[measured] PbTe (total, n-type, carrier density 4.0-4.8e19 per cm3, 298 K): thermal conductivity = 3.89 W/(m K)
[measured] Al2O3 (ruby, Cr-doped, 0.05 wt%, 300 K): thermal conductivity = 42 W/(m K)
[measured] ZrO2 (1588 K): thermal conductivity = 3 W/(m K)
[measured] Pb (solid metal): thermal conductivity = 34 W/(m K)
[measured] TaN (100 K): thermal conductivity = 2.2 W/(m K)
[measured] PbS (natural, 1.48e17 cm-3 at 300 K, 150 K): thermal conductivity = 3.9 W/(m K)
[measured] SiC (ceramic, 293 K): thermal conductivity = 180 W/(m K)
[measured] SiC (ceramic, hot-pressed, 293 K): thermal conductivity = 130 W/(m K)